Measured properties

composition & method & diffusion prefactor D0 [cm²/s] \\
\hline
Fe (Im-3m, α, bcc, ferromagnetic range, for Ag) & experiment & 38 \\
PbSe (1e+18 carriers per cm³, for In) & experiment & 9e-05 \\
Ti (α, chemical diffusion, for Ga, 873 to 1133 K) & experiment & 0.00044 \\
LiNbO3 (congruent composition, ca. 48.6 mol% Li2O, for Ti, 1273 to 1373 K) & experiment & 0.00025 \\
Ni0.908W0.092 (polycrystal, for Ni, 1369 to 1668 K) & experiment & 1.1 \\
Fe0.94Zn0.06 (α, chemical diffusion, paramagnetic region, for Zn, 1072 to 1169 K) & experiment & 11 \\
Ti (polycrystal, β, for Co, 1173 to 1873 K) & experiment & 0.012 \\
In (polycrystal, for Tl, 323 to 428 K) & experiment & 0.05 \\